formula & method & unit cell \\
\hline
PtS (P42/mmc, cooperite) & experiment & a = 3.46 Å, c = 6.1 Å \\
W2C (P63/mmc, α, hexagonal, Mo2C type) & experiment & a = 3 Å, c = 4.74 Å \\
Ca5Pb9MnSi9O33 (ganomalite) & experiment & a = 9.82 Å, c = 10.13 Å \\
BeB2 & experiment & a = 9.79 Å, c = 9.55 Å \\
In16Sn4S32 (cubic, low-temperature form, orange-red form) & experiment & a = 10.73 Å \\
TiBr3 (R-3, DO5) & experiment & a = 6.46 Å, c = 18.64 Å \\
K2VOF5 (powder, tetragonal) & experiment & a = 8.75 Å, c = 17.09 Å \\
CeRu2Si2 (I4/mmm, ThCr2Si2 type) & experiment & a = 4.19 Å, c = 9.78 Å \\